Measured properties

formula, source, refractive index
"Na3.55K0.11Ca1.99Mg0.03Sr0.02Ba0.03Al8.17Fe0.06Si39.90O96(H2O)28.42 (Cmcm, at 589 nm, mordenite, natural hydrated mineral, composition from same locality, middle principal value)", experimental, 1.475
"SnO2 (at 589 nm, cassiterite, least principal value)", experimental, 1.99
"Au (film, at 600 nm, thick annealed film)", experimental, 0.23
"Cu3(CO3)2(OH)2 (P21/c, at 589 nm, azurite, greatest principal value)", experimental, 1.836
"Na5P3O10 (at 589 nm, β, least principal value)", experimental, 1.47
"Al2O3 (at 4000 nm, sapphire, along c)", experimental, 1.67
"SiC (at 589 nm, along c)", experimental, 2.69
"Mg3Al2Si3O12 (Ia-3d, at 589 nm, pyrope garnet)", experimental, 1.71
"Mg6Cr2(CO3)(OH)16(H2O)4 (at 589 nm, stichtite, in the basal plane)", experimental, 1.545
"BaSi2O5 (at 589 nm, β-sanbornite, triclinic, middle principal value)", experimental, 1.616
"Bi3O(PO4)2OH (at 589 nm, greatest principal value)", experimental, 2.13
"SiO2 (amorphous, at 195 nm, 293 K)", experimental, 1.5577
"KMg3AlSi3O10(OH)2 (at 589 nm, phlogopite, greatest principal value)", experimental, 1.606
"In0.53Ga0.47As (film, at 1900 nm)", experimental, 3.38
"HfO2 (film, at 770 nm, plasma ALD film with excess oxygen)", experimental, 2.07
"Bi5Fe3O9(TeO3)(TeO4)2(H2O)9 (at 589 nm, yecoraite, in the basal plane)", experimental, 1.812
SiC (at 10600 nm), experimental, 0.0593
"KAlSi3O8 (at 589 nm, microcline)", experimental, 1.525
"BeAl2O4 (Pnma, at 589 nm, chrysoberyl, mean over optical directions)", experimental, 1.75
"Ta2O5 (amorphous, film, at 1064 nm, ion beam sputtered, Grand Coater)", experimental, 2.03
"K2Na2Al4Si4O16(H2O)5 (at 589 nm, amicite, middle principal value)", experimental, 1.49
"Si (film, at 10000 nm)", experimental, 3.5
"BaAl2Si6O16(H2O)5 (P21/m, at 589 nm, Ba analog of brewsterite, natural, New York, minor Sr, least principal value)", experimental, 1.513
Cu (at 460 nm), experimental, 1.0942
"BeAl2O4 (at 700 nm, alexandrite, Cr-doped (alexandrite), along c)", experimental, 1.7361
"K2Fe(SO4)2(H2O)6 (at 589 nm, middle principal value)", experimental, 1.4832
"FeOHSO4(H2O)2 (at 589 nm, middle principal value)", experimental, 1.678
"Ba0.67Pb0.33(UO2)2(VO4)2(H2O)5 (francevillite, least principal value)", experimental, 1.785
"SiO2 (amorphous, at 396.848 nm, fused quartz, 291 K)", experimental, 1.4706
"Ca3Fe2Si3O12 (at 589 nm, andradite garnet)", experimental, 1.875
"(SiO2)3H2O (at 589 nm, silhydrite, mean index)", experimental, 1.466
"Xe (at 589 nm, solid, 80 K)", experimental, 1.485